Values from experiment

PrSn3 by measurement -> Néel temperature 8.5 K
LaMn7O12 (AA'3B4O12 ordered perovskite, A'-site Mn3+ sublattice) by measurement -> Néel temperature 21 K
LaOFeAs (spin density wave order, approximate) by measurement -> Néel temperature 138 K
PrCu2Si2 (I4/mmm, ThCr2Si2 type) by measurement -> Néel temperature 20.8 K
CeCu2In (Fm-3m, L2_1 Heusler, upper of two antiferromagnetic transitions) by measurement -> Néel temperature 1.6 K
Cr0.86Ru0.14 by measurement -> Néel temperature 308 K
RbMnF4(H2O) (canted antiferromagnet) by measurement -> Néel temperature 8.5 K
CeSb (Fm-3m, rocksalt) by measurement -> Néel temperature 15.5 K
MnCl2 (complex magnetic order) by measurement -> Néel temperature 2 K
BaCoF4 (BaMnF4 type, approximate) by measurement -> Néel temperature 70 K
Na8Al6Si6O24 (sodalite, sodium electrosodalite, Na-loaded) by measurement -> Néel temperature 48 K
CeRhSi3 (I4mm, BaNiSn3 type) by measurement -> Néel temperature 1.6 K
CrAs (MnP type, first-order transition, double-helix order) by measurement -> Néel temperature 250 K
CuSeO4(H2O)5 (triclinic, half of the Cu dipoles order) by measurement -> Néel temperature 0.046 K
TmRh4B4 by measurement -> Néel temperature 0.6 K
Eu3O4 (metamagnetic) by measurement -> Néel temperature 5 K